Experimental results

Measurements on Ga2O3 (β, floating zone, along b) yield an optical gap of 4.8 eV.